Measured properties

- C (β-graphite): density (experimental) 2.26 g/cm³